Experimental results

- Fe (Im-3m, polycrystal, α, for P, 1133 to 1173 K): diffusion prefactor D0 (measured) 2.9 cm²/s
- (ZrO2)0.05(Y2O3)0.95 (5.0 mol% ZrO2-doped Y2O3, single crystal and polycrystal, oxygen pressure 150 Torr, for O, 1573 to 1873 K): diffusion prefactor D0 (measured) 0.00063 cm²/s
- Mo (annealed in vacuum, for Co, 2123 to 2603 K): diffusion prefactor D0 (measured) 18 cm²/s
- ZnO (for Zn, 1273 to 1543 K): diffusion prefactor D0 (measured) 1.3e-05 cm²/s
- Zr (α, chemical diffusion, for H, 723 to 973 K): diffusion prefactor D0 (measured) 0.00415 cm²/s
- KI (for H2, 453 to 693 K): diffusion prefactor D0 (measured) 5.6 cm²/s
- Si (neutral-defect contribution to intrinsic diffusivity, for Sb): diffusion prefactor D0 (measured) 0.214 cm²/s
- Fe0.85Mn0.15 (chemical interdiffusion coefficient, for Mn, 1123 to 1573 K): diffusion prefactor D0 (measured) 0.3 cm²/s
- Fe (α, for Fe, 1081 to 1157 K): diffusion prefactor D0 (measured) 2.01 cm²/s
- Ag (dilute, for Au, 923 to 1233 K): diffusion prefactor D0 (measured) 0.23 cm²/s
- Co (for C): diffusion prefactor D0 (measured) 0.21 cm²/s
- Mo0.15Ti0.85 (polycrystal, for U, 1173 to 1673 K): diffusion prefactor D0 (measured) 2.88 cm²/s
- Ag (for Kr, 773 to 1073 K): diffusion prefactor D0 (measured) 1.05 cm²/s
- CuAl2 (film, θ, from interdiffusion in Cu-Al thin-film double layers, for Al, 433 to 523 K): diffusion prefactor D0 (measured) 0.4 cm²/s
- Fe0.85V0.15 (α, chemical interdiffusion, for V, 1223 to 1523 K): diffusion prefactor D0 (measured) 0.7 cm²/s
- Ti (Im-3m, β, for Sn, 1173 to 1523 K): diffusion prefactor D0 (measured) 0.00038 cm²/s
- Si (for K, 1073 to 1373 K): diffusion prefactor D0 (measured) 0.0011 cm²/s
- InP (for Ag, 773 to 1173 K): diffusion prefactor D0 (measured) 0.00036 cm²/s
- Tl2Se (polycrystal, for Se, 423 to 573 K): diffusion prefactor D0 (measured) 0.0022 cm²/s
- Ti3Al (α2, 25-35 at.% Al, for Al): diffusion prefactor D0 (measured) 2320 cm²/s
- NbN (Fm-3m, polycrystal, rock-salt, chemical diffusion, for N, 1783 to 2308 K): diffusion prefactor D0 (measured) 21000 cm²/s
- Si (intrinsic diffusion, low doping, for As): diffusion prefactor D0 (measured) 22.9 cm²/s
- TiC (for C): diffusion prefactor D0 (measured) 7 cm²/s
- ZnO (P63mc, wurtzite, for Zn, in the basal plane): diffusion prefactor D0 (measured) 4.9e-06 cm²/s
- Zr (polycrystal, β, for Fe): diffusion prefactor D0 (measured) 0.04 cm²/s
- ZnTe (for In, 1373 to 1573 K): diffusion prefactor D0 (measured) 4 cm²/s
- Al (for Zr, 800 to 910 K): diffusion prefactor D0 (measured) 728 cm²/s
- Fe (γ, 0.46 at% C, for C, 1198 to 1373 K): diffusion prefactor D0 (measured) 0.668 cm²/s
- Co (for C, 1073 to 1673 K): diffusion prefactor D0 (measured) 0.31 cm²/s
- Si (for P, 1223 to 1423 K): diffusion prefactor D0 (measured) 3.62 cm²/s
- LiTaO3 (Y-cut, vapor source, for Zn, along c): diffusion prefactor D0 (measured) 0.0385 cm²/s
- Pr7O12 (for O, 1008 to 1138 K): diffusion prefactor D0 (measured) 5.5e-06 cm²/s